Values from experiment

Pb10P4Si2O26 (apatite) was studied experimentally, and its unit cell equals a = 9.78 Å, c = 7.33 Å.
Nb3Sn (Pm-3n, A15, bronze-processed wire filaments, fully reacted 700 C/290 h, 300 K) was studied experimentally, and its unit cell equals a = 5.289 Å.
Ni9Sb4 was studied experimentally, and its unit cell equals a = 8.12 Å, c = 11.41 Å.
PdP2 (PdP2 type) was studied experimentally, and its unit cell equals a = 6.207 Å, b = 5.857 Å, c = 5.874 Å.
As measured, Ca9PbO(PO4)6 (P63/m, H5_7 type) is found to have a unit cell of a = 9.45 Å, c = 6.89 Å.
YBa2Cu3O7 (powder, orthorhombic, oxygen content 7-delta) was studied experimentally, and its unit cell equals a = 3.822 Å, b = 3.891 Å, c = 11.677 Å.
NiAs2 (pararammelsbergite, 298 K) was studied experimentally, and its unit cell equals a = 5.772 Å.
Mg12Pr (β, tetragonal, precipitate in aged Mg alloy) was studied experimentally, and its unit cell equals a = 10.34 Å, c = 5.98 Å.
As measured, Bi2Sr2Eu1.64Ce0.36Cu2O10 (P4/nmm) is found to have a unit cell of a = 3.854 Å, c = 17.88 Å.
As measured, Ba2SiSe4 (monoclinic) is found to have a unit cell of a = 9.184 Å, b = 7.033 Å, c = 6.872 Å.
Ti0.288Mo0.218N0.482O0.012 (film, fcc, sputtered film, Mo substituted in TiN, residual compressive stress about 1.5 GPa) was studied experimentally, and its unit cell equals a = 4.19 Å.
Na2BeF4 (γ, olivine type) was studied experimentally, and its unit cell equals a = 10.925 Å, b = 6.572 Å, c = 4.896 Å.
CoF2 (tetragonal) was studied experimentally, and its unit cell equals a = 4.71 Å, c = 3.169 Å.
As measured, LaRhO3 (orthorhombic perovskite, 298 K) is found to have a unit cell of a = 5.524 Å, b = 5.679 Å, c = 7.9 Å.
As measured, CuGaMnO4 (spinel) is found to have a unit cell of a = 8.363 Å.
As measured, Pr2O3 (P-3m1, hexagonal) is found to have a unit cell of a = 3.857 Å, c = 6.012 Å.
As measured, Ho2O3 (B-type) is found to have a unit cell of a = 13.9 Å, b = 3.492 Å, c = 8.592 Å.
Ta2C (hexagonal) was studied experimentally, and its unit cell equals a = 3.106 Å.
As measured, Y0.7Ca0.3Ba2Cu2.85Ni0.15O7 (ceramic, nominal composition, oxygen content 7-delta) is found to have a unit cell of a = 3.838 Å, b = 3.881 Å, c = 11.679 Å.
As measured, (NH4)2NbOCl5 (cubic) is found to have a unit cell of a = 9.95 Å.
V2AsC (211 MAX phase) was studied experimentally, and its unit cell equals a = 3.11 Å, c = 11.3 Å.
(NH4)2SiF6 (bararite, hexagonal) was studied experimentally, and its unit cell equals a = 5.77 Å, c = 4.78 Å.
Ag4P2O7 was studied experimentally, and its unit cell equals a = 9.538 Å, c = 40.83 Å.
As measured, NaTaO3 (orthorhombic) is found to have a unit cell of a = 3.883 Å, b = 5.478 Å, c = 5.524 Å.
As measured, CrLa2S4 (monoclinic superstructure) is found to have a unit cell of a = 16.62 Å, b = 10.875 Å, c = 14.03 Å.
AgAuTe4 (sylvanite) was studied experimentally, and its unit cell equals a = 8.96 Å, b = 4.49 Å, c = 14.62 Å.
Ni0.970P0.008Sn0.022 (Fm-3m, fcc, Cu type, composition from microprobe) was studied experimentally, and its unit cell equals a = 3.541 Å.
As measured, Mn2CrO4 (tetragonally distorted spinel) is found to have a unit cell of c = 8.75 Å.
PbIn0.5Nb0.5O3 (perovskite, 298 K) was studied experimentally, and its unit cell equals a = 4.11 Å.
As measured, Ca(Y0.5Nb0.5)O3 (monoclinic) is found to have a unit cell of a = 4.03 Å, b = 4.02 Å, c = 4.03 Å.
As measured, K0.46Bi0.46Ba0.08TiO3 (ceramic, tetragonal, 298 K) is found to have a unit cell of c = 4.02 Å.
GeSe0.775Te0.225 (hexagonal, 582 K) was studied experimentally, and its unit cell equals a = 3.822 Å, c = 15.67 Å.